formula & method & static permittivity \\
\hline
Ca0.67Nd0.33Ti0.67Al0.33O3 (at microwave frequencies) & experiment & 41.98 \\
BaTiO3 (ceramic, perovskite, constant stress, along poling axis, along c) & experiment & 1700 \\
SbSI (mechanically free (constant stress), along c) & experiment & 2200 \\
Al6Si2O13 (ceramic, mullite, at 1 MHz, substrate ceramic) & experiment & 6.5 \\